## Ho2O2Se (P-3m1)
Lab-measured results
Néel temperature: 4 K

## Rb2MnF4 (I4/mmm, K2NiF4 type)
Lab-measured results
Néel temperature: 38 K

## DyNi2B2C
Lab-measured results
Néel temperature: 10 K

## Gd2O3 (Ia-3, cubic anti-bixbyite)
Lab-measured results
Néel temperature: 1.6 K

## LuCrO3 (Pnma, Cr sublattice)
Lab-measured results
Néel temperature: 112 K

## Mn2P
Lab-measured results
Néel temperature: 110 K

## La2CuO4 (3D ordering, approximate)
Lab-measured results
Néel temperature: 300 K

## EuFe2(As0.87P0.13)2 (Fe sublattice ordering, midpoint of very broad transition (onset 115 K))
Lab-measured results
Néel temperature: 71 K

## GdAu2
Lab-measured results
Néel temperature: 48 K

## Mn3GaN (approximate, first-order transition)
Lab-measured results
Néel temperature: 290 K

## Fe0.03Cr0.96V0.01
Lab-measured results
Néel temperature: 108 K

## La2CuO4 (K2NiF4 type)
Lab-measured results
Néel temperature: 317 K

## Dy2O2Se (P-3m1)
Lab-measured results
Néel temperature: 8.5 K

## Cr2O3 (R-3c, corundum)
Lab-measured results
Néel temperature: 310 K

## Er (P63/mmc, hcp, to sine-modulated c-axis antiferromagnetic state)
Lab-measured results
Néel temperature: 84 K

## Th0.14U0.86Co2Si2 (I4/mmm, polycrystal, ThCr2Si2 type, U moments order, below ferromagnetic ordering of Co moments)
Lab-measured results
Néel temperature: 50 K